Laboratory data

In (distorted fcc) | experimental | melting point 156 °C
OsOF5 | experimental | melting point 60 °C
LiEuF4 (incongruent) | experimental | melting point 690 °C
Ca2Al2SiO7 | experimental | melting point 1590 °C
Mn11Si19 | experimental | melting point 1145 °C
MoC (η) | experimental | melting point 2600 °C
ReF7 | experimental | melting point 48.3 °C
Mg(NO3)2(H2O)6 | experimental | melting point 89.5 °C
Mo2Re3 | experimental | melting point 2499 °C
SeOF4 (dimeric molecular solid) | experimental | melting point -12 °C
Sm2O3 (Ia-3, cubic, Mn2O3 type) | experimental | melting point 2350 °C
SnBi2Te4 (trigonal, incongruent) | experimental | melting point 605 °C
RbCl | experimental | melting point 723 °C
WC (melts with decomposition) | experimental | melting point 2780 °C
FeO | experimental | melting point 1380 °C
CsBr | experimental | melting point 630 °C
LaBGeO5 (approximate) | experimental | melting point 1200 °C
AuSn (P63/mmc, δ, NiAs type) | experimental | melting point 419.3 °C
Bi2PdO4 (decomposes above melting point) | experimental | melting point 855 °C
Rb3NdCl6 (β) | experimental | melting point 773 °C
WC (hexagonal, approximate) | experimental | melting point 2780 °C
RbBr (cubic) | experimental | melting point 677 °C
GeO2 | experimental | melting point 1114 °C
H3BO3 (melts with onset of decomposition) | experimental | melting point 170.9 °C